Experimental results

[measured] TiC (cubic): thermal conductivity = 21 W/(m K)
[measured] MgO (single crystal or low-porosity sintered, 373 K): thermal conductivity = 36 W/(m K)